{"formula": "Na2S2O3(H2O)5 (at 589 nm, monoclinic)", "source": "experimental", "refractive index": 1.5079}
{"formula": "CaWO4 (at 589 nm, scheelite, least principal value)", "source": "experimental", "refractive index": 1.92}
{"formula": "MgF2 (at 1e+06 nm, millimetre-wave)", "source": "experimental", "refractive index": 2.16}
{"formula": "PbCl2 (at 589 nm, cotunnite)", "source": "experimental", "refractive index": 2.217}
{"formula": "Ca0.75Na0.25Al1.75Si2.25O8 (at 589 nm, bytownite, triclinic, greatest principal value)", "source": "experimental", "refractive index": 1.574}
{"formula": "Li2B4O7 (at 184.887 nm, in the basal plane, 298 K)", "source": "experimental", "refractive index": 1.7747}
{"formula": "BaCO3 (Pnma, at 589 nm, witherite, least principal value)", "source": "experimental", "refractive index": 1.526}
{"formula": "Re (at 590 nm)", "source": "experimental", "refractive index": 3.18}
{"formula": "Al(OH)3 (P21/c, at 589 nm, gibbsite, middle principal value)", "source": "experimental", "refractive index": 1.57}
{"formula": "CaB3O3(OH)5(H2O)4 (at 589 nm, inyoite, anisotropic crystal)", "source": "experimental", "refractive index": 1.51}
{"formula": "SiO2 (at 589 nm, quartz (citrine))", "source": "experimental", "refractive index": 1.55}
{"formula": "Na2Si2O5 (at 589 nm, orthorhombic, least principal value)", "source": "experimental", "refractive index": 1.504}
{"formula": "Ge (at 3000 nm)", "source": "experimental", "refractive index": 4.0443}
{"formula": "BaTiO3 (at 589 nm, cubic, 413 K)", "source": "experimental", "refractive index": 2.42}
{"formula": "La2O3 (amorphous, film, at 550 nm)", "source": "experimental", "refractive index": 1.98}
{"formula": "Fe4As2O11 (P-1, at 589 nm, angelellite, greatest principal value)", "source": "experimental", "refractive index": 2.4}